Values from experiment

composition	exciton binding energy (experimental) [eV]
CsF (n=1 Frenkel exciton)	0.5
NaCl	0.81
NaCl (Frenkel exciton, gap minus absorption peak, 300 K)	0.9
MoSe2 (monolayer)	0.6
WSe2	0.05
ZrS3 (ZrSe3 type, direct exciton, E parallel to b, along b)	0.08
BaBiO3 (indirect exciton, n=1, Ba/Bi ratio 1.05, 30 K)	0.36
Cu2O (blue-green exciton series, Rydberg from n=1 and 2 lines)	0.0456
InSb	0.00052
KI (from Wannier series, n=1 and 2 lines)	0.45
Xe (solid, depends on the exciton model applied)	1.02
CdI2 (metastable exciton X1 near 6 eV, above the fundamental edge)	0.17